{"formula": "Au (mono-vacancy contribution, from analysis of several experimental data sets, for Au)", "source": "measured", "activation energy of diffusion [eV]": 1.7}
{"formula": "GaAs (low concentration limit, 8.5e-3 atm As, for Mn)", "source": "measured", "activation energy of diffusion [eV]": 2.49}
{"formula": "NaCl (extrinsic range, for Na)", "source": "measured", "activation energy of diffusion [eV]": 0.77}
{"formula": "GaAs (for Cr)", "source": "measured", "activation energy of diffusion [eV]": 3.4}
{"formula": "KAlSi3O8 (for O, 623 to 973 K)", "source": "measured", "activation energy of diffusion [eV]": 1.11}
{"formula": "HgTe (for Mn, 523 to 623 K)", "source": "measured", "activation energy of diffusion [eV]": 1.3}
{"formula": "Si (for Na, 773 to 1123 K)", "source": "measured", "activation energy of diffusion [eV]": 1.27}
{"formula": "GaAs (n-type Si-doped, deuterium used as tracer, for H)", "source": "measured", "activation energy of diffusion [eV]": 1.38}
{"formula": "SiO2 (amorphous, for Cu)", "source": "measured", "activation energy of diffusion [eV]": 1.82}
{"formula": "PbSe (fast component, for Na, 673 to 1123 K)", "source": "measured", "activation energy of diffusion [eV]": 0.4}
{"formula": "Bi2Se3 (for Se, 633 to 813 K)", "source": "measured", "activation energy of diffusion [eV]": 2.17}
{"formula": "Ta (bcc, below -75 C, small H concentration, for H)", "source": "measured", "activation energy of diffusion [eV]": 0.04}